Values from experiment

Bi (IV, to Bi VI, on up-stroke) by measurement -> transition pressure 74 kbar
H2O (ice I, to ice II, 238 K) by measurement -> transition pressure 2.13 kbar
GaSb (F-43m, zincblende, to metallic beta-Sn structure (I4_1/amd), 300 K) by measurement -> transition pressure 62 kbar
Se (trigonal, to metallic phase, approximate, earlier measurements) by measurement -> transition pressure 130 kbar
C (graphite, to diamond, 1523 K) by measurement -> transition pressure 60 kbar
BaF2 (Fm-3m, fluorite, to orthorhombic alpha-PbCl2 structure, 298 K) by measurement -> transition pressure 26.8 kbar
CsMnCl3 (6H, to 3C perovskite, approximate, at high temperature) by measurement -> transition pressure 25 kbar
Ni2SiO4 (Pnma, olivine (α), to spinel (γ), approximate, 1273 K) by measurement -> transition pressure 30 kbar
CaCO3 (R-3c, calcite, to aragonite, 673 K) by measurement -> transition pressure 10 kbar
TeO2 (P41212, paratellurite, to orthorhombic structure) by measurement -> transition pressure 8 kbar
NaCl (Fm-3m, B1 (NaCl type), to B2 (CsCl type), 296 K) by measurement -> transition pressure 300 kbar
Pr (fcc, to distorted fcc (d-fcc)) by measurement -> transition pressure 62 kbar